Measurements on Al2SiO5 (at 589 nm, sillimanite, middle principal value) yield a refractive index of 1.66. Measurements on KCl (at 1030 nm) yield a refractive index of 1.48.